Band gap
- CsPbPSe₄: 2.08 eV
- Li₂HgGeSe₄: 2.27 eV